Reported measurements

According to lab measurements, TmRh1.3Sn4.0 (tetragonal, approximate composition) has a unit cell of a = 13.706 Å, c = 9.675 Å.
According to lab measurements, CuAs2O4 (P42/mbc, trippkeite) has a unit cell of a = 8.592 Å, c = 5.573 Å.